Reported measurements

When BaCl2 (P-62m, hexagonal) is measured, the unit cell is a = 8.113 Å, c = 4.675 Å.

When SiAl4O2N4 (15R) is measured, the unit cell is a = 3.01 Å, c = 41.81 Å.

Researchers measured NiSO4(H2O)6 (P41212, α, tetragonal) and found that its unit cell is a = 6.81 Å, c = 18.3 Å.

Researchers measured K2Ca2(H2O)10Al6Si6O24 (willhendersonite, triclinic cell) and found that its unit cell is a = 9.206 Å, b = 9.216 Å, c = 9.5 Å.

When VO2 (D) is measured, the unit cell is a = 4.59 Å, b = 5.68 Å, c = 4.91 Å.

When EuPO4 (monazite) is measured, the unit cell is a = 6.65 Å, b = 6.84 Å, c = 6.33 Å.

Researchers measured LiFeP2O7 and found that its unit cell is a = 6.938 Å, b = 8.079 Å, c = 4.825 Å.

When TiSeTe (P-3m1, CdI2 type) is measured, the unit cell is a = 3.643 Å, c = 6.291 Å.